Laboratory data

By experiment, one obtains for AgBr (cubic, from single-crystal elastic constants, 293 K) a bulk modulus of 40.8 GPa. By experiment, one obtains for Al2SiO5 a bulk modulus of 156 GPa. Measurements on MgO (isothermal, 1800 K) yield a bulk modulus of 116.6 GPa. By experiment, one obtains for Al2O3 (R-3c, corundum, adiabatic) a bulk modulus of 252.1 GPa. By experiment, one obtains for Lu (P63/mmc, hcp) a bulk modulus of 50 GPa. Measurements on Fe (P63/mmc, hcp (ε), third-order Birch-Murnaghan fit, high-pressure phase extrapolated to zero pressure, 298 K) yield a bulk modulus of 160 GPa. By experiment, one obtains for Mg0.9Fe0.1SiO3 (orthorhombic perovskite, isothermal, third-order Birch-Murnaghan fit, no pressure medium, 298 K) a bulk modulus of 266 GPa. Measurements on LiI (isothermal, 298 K) yield a bulk modulus of 17.26 GPa. By experiment, one obtains for K3C60 (Fm-3m, fcc, cryolite structure) a bulk modulus of 28 GPa. By experiment, one obtains for Mg3Al2Si3O12 (Ia-3d, pyrope) a bulk modulus of 172.8 GPa. By experiment, one obtains for KBr a bulk modulus of 16 GPa. By experiment, one obtains for H2O (P63/mmc, ice Ih, adiabatic, from single-crystal elastic constants, 257 K) a bulk modulus of 8.9 GPa. Measurements on Al2O3 (polycrystal, Lucalox, adiabatic, 298 K) yield a bulk modulus of 256.8 GPa. Measurements on LiAlSi2O6 (spodumene, adiabatic, 298 K) yield a bulk modulus of 123.5 GPa. Measurements on TiO2 (P42/mnm, rutile) yield a bulk modulus of 209 GPa. Measurements on Ca (isothermal, 298 K) yield a bulk modulus of 18.263 GPa. By experiment, one obtains for LiCl (isothermal, 298 K) a bulk modulus of 29.68 GPa. Measurements on Ca3Al2(SiO4)3 (Ia-3d, grossular garnet, isothermal, from adiabatic modulus, 300 K) yield a bulk modulus of 166.6 GPa. Measurements on Pu (alpha) yield a bulk modulus of 52 GPa. Measurements on Au (approximate) yield a bulk modulus of 166 GPa. Measurements on In yield a bulk modulus of 41.9 GPa. By experiment, one obtains for NaCl (from single-crystal elastic constants, 400 K) a bulk modulus of 24.3 GPa. Measurements on Mg2SiO4 (Pnma, olivine) yield a bulk modulus of 140 GPa. By experiment, one obtains for C (Fd-3m, diamond, from single-crystal elastic constants) a bulk modulus of 442 GPa. By experiment, one obtains for RbI (Fm-3m, rock salt, from stiffness constants) a bulk modulus of 11.12 GPa. By experiment, one obtains for Ge (isothermal) a bulk modulus of 74.2 GPa. By experiment, one obtains for KCl (Fm-3m, rock salt, isothermal, from single-crystal elastic constants, 298 K) a bulk modulus of 17.52 GPa. Measurements on Al (from single-crystal elastic constants, 80 K) yield a bulk modulus of 79.2 GPa. By experiment, one obtains for Ca3Fe2(SiO4)3 (andradite, adiabatic) a bulk modulus of 157 GPa. Measurements on La3S4 yield a bulk modulus of 74 GPa. Measurements on Ag0.82La3SnS7 (hexagonal) yield a bulk modulus of 61.74 GPa. By experiment, one obtains for La (298 K) a bulk modulus of 27.85 GPa.